Measured properties

When VF2 (P42/mnm, rutile, helimagnetic ordering) is measured, the Néel temperature is 7 K.

Researchers measured Fe2As and found that its Néel temperature is 357 K.

When NiO (fcc Ni sublattice) is measured, the Néel temperature is 525 K.

Researchers measured NdRu2Al10 (Cmcm, YbFe2Al10 type) and found that its Néel temperature is 2.4 K.

Researchers measured NdNiO3 (orthorhombic perovskite, first-order, coincides with insulator-metal transition, approximate) and found that its Néel temperature is 200 K.

Researchers measured Er0.263Tb0.737 (polycrystal, basal plane helical order) and found that its Néel temperature is 192 K.

Researchers measured TbFeO3 (orthoferrite) and found that its Néel temperature is 647 K.

When MnS (alabandite) is measured, the Néel temperature is 165 K.

Researchers measured LuFeO3 (P63cm, hexagonal) and found that its Néel temperature is 132 K.

Researchers measured ErVO3 (distorted perovskite, ordering of Er sublattice) and found that its Néel temperature is 16 K.

Researchers measured Tb2O3 and found that its Néel temperature is 2.4 K.

When FeF3 (pyrochlore) is measured, the Néel temperature is 20 K.